Table 9. Band gap of some solids
Material	E_g (eV)
BaSnS2	2.4
SrCdGeSe4	1.9
Sr3Sc2Cu2S2O5	3.14
SrTa2O6 (orthorhombic)	4.4